Measured properties

## KB5O8(H2O)4 (at 500 nm, orthorhombic, greatest principal value, 293 K)
Measured results
refractive index: 1.4917

## Mg3Si2O5(OH)4 (at 589 nm, antigorite, single listed index)
Measured results
refractive index: 1.55

## (NaSiAlO4)2(H2O) (at 589 nm, orthorhombic, least principal value)
Measured results
refractive index: 1.503

## CuAl(SO4)2Cl(H2O)14 (at 589 nm, aubertite, biaxial)
Measured results
refractive index: 1.482